AlN (hexagonal, 298 to 1273 K) | measured | linear thermal expansion coefficient 5.54 10⁻⁶/K